Values from experiment

composition, source, elastic constant C11 [GPa]
"Ge (Fd-3m, diamond, 300 K)", experimental, 126
"Fe0.943O (cubic, 298 K)", experimental, 218.4
"Be (P63/mmc, hcp, adiabatic, 298 K)", experimental, 288.8
"SiO2 (quartz, x-cut, constant electric field)", experimental, 86
Dy, experimental, 74
"Mg (hexagonal, 298 K)", experimental, 59.5
"Ir (cubic, adiabatic, 298 K)", experimental, 600
"Cd0.9Mn0.1Te (F-43m, zincblende)", experimental, 53
"Si (Fd-3m, diamond, 888 K)", experimental, 157.5
Cu0.96Ga0.04, experimental, 165.2
KI, experimental, 27.4
"Mg (hexagonal, 298 K)", experimental, 59.3
"RbI (Fm-3m, rock salt)", experimental, 25.85
Cu (800 K), experimental, 149.5
Pb (293 K), experimental, 46.6
InAs (4 K), experimental, 89.8
SrF2, experimental, 124
"Be (hexagonal, 298 K)", experimental, 308
Si, experimental, 167.72
SiO2 (quartz), experimental, 87
"Ti0.9064Cr0.0936 (Im-3m, β (bcc), brine quenched, 298 K)", experimental, 133.1
"W (cubic, 293 K)", experimental, 501
V (298 K), experimental, 230
"CaCO3 (R-3c, calcite, 298 K)", experimental, 146.26
"KAl3Si3O10(OH)2 (muscovite, 298 K)", experimental, 184.3
"K2Pt(CN)4Br0.3(H2O)3 (first sound, protonated, tetragonal, 290 K)", experimental, 35.2
"InSb (F-43m, zincblende, 298 K)", experimental, 67.2
"MgO (Fm-3m, periclase, 80 K)", experimental, 298.7
"Fe (bcc, 250 K)", experimental, 237
"HgTe (F-43m, sphalerite, 300 K)", experimental, 53.61
"CsBr (Pm-3m, CsCl type, adiabatic, 286 K)", experimental, 30.77
"ZnO (P63mc, film, wurtzite, film on Si substrate)", experimental, 206